Reported measurements

Measurements on Zr (α, for Zr, 900 to 1100 K) yield a diffusion prefactor D0 of 0.05 cm²/s. By experiment, one obtains for U (for Cu, 1060 to 1312 K) a diffusion prefactor D0 of 0.00196 cm²/s. By experiment, one obtains for U (Im-3m, polycrystal, γ, for Cr, 1070 to 1310 K) a diffusion prefactor D0 of 0.00537 cm²/s. By experiment, one obtains for Ag (infinite dilution, for Zn) a diffusion prefactor D0 of 0.54 cm²/s. Measurements on Ti (polycrystal, β, lower-energy term of two, for Sn, 1223 to 1873 K) yield a diffusion prefactor D0 of 0.00038 cm²/s. Measurements on InP (for Au) yield a diffusion prefactor D0 of 1.32e-05 cm²/s. By experiment, one obtains for Mo0.16Ni0.84 (polycrystal, for Ni, 1273 to 1623 K) a diffusion prefactor D0 of 0.63 cm²/s. Measurements on Fe (Fm-3m, polycrystal, γ, for S, 1173 to 1523 K) yield a diffusion prefactor D0 of 1.7 cm²/s. By experiment, one obtains for Ti (Im-3m, β, below about 1200 C, for Sc) a diffusion prefactor D0 of 0.0021 cm²/s. Measurements on Ni0.752Cr0.217Ti0.031 (for Cr, 1173 to 1573 K) yield a diffusion prefactor D0 of 0.21 cm²/s. Measurements on Ti (α, chemical diffusion, for N, 1623 to 1973 K) yield a diffusion prefactor D0 of 0.2 cm²/s. Measurements on Ti (β, chemical diffusion, 0-10 at.% V, for V, 1173 to 1573 K) yield a diffusion prefactor D0 of 0.0125 cm²/s. Measurements on Ge (for O, 573 to 1213 K) yield a diffusion prefactor D0 of 0.17 cm²/s. By experiment, one obtains for Pb (chemical diffusion, dilute solute, for Cd, 440 to 525 K) a diffusion prefactor D0 of 0.00185 cm²/s. By experiment, one obtains for GeO2 (amorphous, vitreous, approximate value, for He) a diffusion prefactor D0 of 0.0015 cm²/s. Measurements on SiC (with activation energy 4.9 eV, for Al) yield a diffusion prefactor D0 of 1.8 cm²/s.